Measured properties

[experimental] GaAs (acceptor, Ga site, for Cd): defect level above the valence band = 0.035 eV
[experimental] Ge (first acceptor, 0/-, substitutional, for Ag): defect level above the valence band = 0.13 eV
[experimental] GaN (P63mc, wurtzite, acceptor, Ga site, second of three levels, for Zn): defect level above the valence band = 0.4 eV
[experimental] C (diamond, acceptor ground state, for B): defect level above the valence band = 0.37 eV
[experimental] InP (for Cr): defect level above the valence band = 0.96 eV
[experimental] Ge (acceptor, for Hg): defect level above the valence band = 0.083 eV
[experimental] Ge (first acceptor level, for Ni): defect level above the valence band = 0.22 eV
[experimental] GaP (F-43m, zincblende, acceptor, Ga site, for Be): defect level above the valence band = 0.057 eV
[experimental] GaAs (film, hole trap attributed to Fe, thermal activation energy, MBE-grown, for Fe): defect level above the valence band = 0.54 eV
[experimental] Si (hole trap, for interstitial boron-substitutional boron pair (BiBs)): defect level above the valence band = 0.3 eV
[experimental] SiC (P63mc, 6H, deep acceptor, for boron-related D centre): defect level above the valence band = 0.58 eV
[experimental] SiC (R3m, 15R, acceptor, one of inequivalent lattice sites, for Al): defect level above the valence band = 0.24 eV
[experimental] KNbO3 (Fe3+/Fe4+ level, thermal ionization energy, for Fe): defect level above the valence band = 0.8 eV
[experimental] GaAs (acceptor, Ga site, for Ni): defect level above the valence band = 0.2 eV
[experimental] GaAs (F-43m, zincblende, acceptor, Ga site, for Cd): defect level above the valence band = 0.035 eV
[experimental] GaP (single acceptor (0/-), for Fe): defect level above the valence band = 0.85 eV
[experimental] Si (acceptor level (0/-), interstitial atomic hydrogen, for H): defect level above the valence band = 0.48 eV
[experimental] GaAs (acceptor, hole trap activation energy, for Fe): defect level above the valence band = 0.51 eV
[experimental] GaAs (acceptor, for Mn): defect level above the valence band = 0.12 eV
[experimental] GaAs (acceptor, approximate value, for Fe): defect level above the valence band = 0.5 eV
[experimental] GaN (film, deep acceptor, hole-like trap, thermal activation energy from Arrhenius plot, for C): defect level above the valence band = 0.92 eV
[experimental] Si (acceptor (0/-), interstitial, for C): defect level above the valence band = 1 eV
[experimental] Si (bistable, for Co-H complex): defect level above the valence band = 0.22 eV
[experimental] GaP (optical threshold, deeper Cu centre (B-like, possibly a complex), Cu-diffused p-type Mg-doped, for Cu): defect level above the valence band = 0.84 eV
[experimental] Si (donor, (0/+) transition, bistable defect, for C interstitial-C substitutional pair): defect level above the valence band = 0.09 eV
[experimental] Si (for Ti): defect level above the valence band = 0.25 eV
[experimental] Si (double acceptor, 0/-, substitutional, for Zn): defect level above the valence band = 0.32 eV
[experimental] SiC (P63mc, 6H, acceptor, thermal ionisation energy, for Ga): defect level above the valence band = 0.29 eV
[experimental] Ge (diamond, acceptor, for Ga): defect level above the valence band = 0.011 eV
[experimental] SiC (acceptor, thermal activation energy, for B): defect level above the valence band = 0.39 eV
[experimental] Si (acceptor ionisation energy, for Ga): defect level above the valence band = 0.068 eV
[experimental] CdTe (acceptor, substitutional on Cd site, for Ag): defect level above the valence band = 0.11 eV